Laboratory data

- Mn4Y6Si6O24(OH)2 (apatite, hydrothermally synthesized): unit cell (experimental) a = 9.31 Å, c = 6.65 Å
- TiS2 (P-3m1, CdI2 type): unit cell (experimental) a = 3.39 Å
- CdSb (300 K): unit cell (experimental) a = 6.47 Å
- K2NaGaF6 (Fm-3m, elpasolite): unit cell (experimental) a = 8.246 Å
- C60 (powder, sample with many stacking defects): unit cell (experimental) a = 14.171 Å
- Si38C5N57 (P31c, film, α-Si3N4 type, nanocrystalline layer in ECR-CVD film): unit cell (experimental) a = 7.74 Å, c = 5.85 Å
- Cr2Zr (Fd-3m, C15 Cu2Mg type, high-temperature phase): unit cell (experimental) a = 7.207 Å
- UB12 (fcc): unit cell (experimental) a = 7.47 Å